Reported measurements

| compound | bond length [Å], experimental |
|---|---|
| Cd3(P3O9)2(H2O)14 (P-3, mean over 6-coordinate Cd site, for Cd-O) | 2.29 |
| Nd2SeSiO4 (Pbcm, shortest Nd-Se, Nd(1) site, for Nd-Se) | 2.978 |
| NiSeO4(H2O)6 (P41212, NiSO4.6H2O type, Ni-O(2), for Ni-O) | 2.05 |
| Li0.75Zn1.5Cr0.75F6 (P42/mnm, trirutile, octahedron average, mixed 2a site Li0.75Zn0.25, for (Li,Zn)-F) | 2.045 |
| Ba3Al3P5 (R-3c, Al1-P1 bond, longer of two, for Al-P) | 2.474 |
| Li (bcc, for Li-Li, 298 K) | 3.04 |
| NiB (Cmcm, orthorhombic, CrB type, for B-B) | 1.72 |
| ZnF2(Pb5(CrO4)3SiO4)2 (P-1, hemihedrite, Zn-F, two bonds, for Zn-F) | 2.05 |
| CuEuO2 (R-3m, delafossite, for Eu-O) | 2.302 |
| Na2Mo6Se6 (P63/m, Tl2Mo6Se6 type, shortest of the Mo-chalcogen distances, for Mo-Se) | 2.614 |
| Fe3O4 (Fd-3m, magnetite, tetrahedral A site, for Fe-O) | 1.887 |
| Cs2(UO2)2(V2O8) (shortest bond, in uranyl group, for U-O) | 1.77 |
| RbBi(SCN)4 (average over four S-bonded thiocyanates, for Bi-S) | 2.785 |
| BaS2O3(H2O) (for Ba-S) | 3.355 |
| Fe75P25 (amorphous, mean pair distance in metallic glass, for Fe-Fe) | 2.61 |
| Ni (fcc, for Ni-Ni, 298 K) | 2.5 |
| Al2BeO4 (Pnma, olivine type, T-O(3) bond of tetrahedron, for Be-O) | 1.6442 |
| CaPO3F(H2O)2 (one of three inequivalent P-O bonds, for P-O) | 1.515 |
| BaZnSiO4 (P6322, hexagonal, mean for nine-coordinated Ba(1) site, for Ba-O) | 2.88 |
| KN3 (I4/mcm, tetragonal, for K-N) | 2.967 |
| PBr5 (in PBr4 unit, for P-Br) | 2.2 |
| LaOF (P4/nmm, β, for La-F) | 2.618 |
| CaNiN (P42/mmc, powder, for Ca-N) | 2.5053 |
| K2PdCl6 (for Pd-Cl) | 2.309 |
| Ar (Fm-3m, fcc, extrapolated to 0 K and zero pressure, for Ar-Ar) | 3.76 |
| BaRuO3 (Ru pairs in face-sharing octahedra, for Ru-Ru) | 2.55 |
| PtP2 (Pa-3, pyrite type, for P-P, 298 K) | 2.22 |
| Li3ErBr6 (for Er-Br) | 2.767 |
| BaO (Fm-3m, NaCl type, for Ba-O, 298 K) | 2.77 |
| PdPS (Pbcn, PdPS type, longer of two Pd-S bonds, for Pd-S) | 2.364 |
| Na2Cu(CO3)2 (short equatorial bonds of elongated CuO6 octahedron, for Cu-O) | 1.93 |
| CdS (F-43m, zincblende, for Cd-S) | 2.51 |